In the laboratory, Sb2O4 (298 K) shows a standard entropy of 126.98 J/(mol K).
In the laboratory, CaCO3 (Pnma, aragonite, 298 K) shows a standard entropy of 88.76 J/(mol K).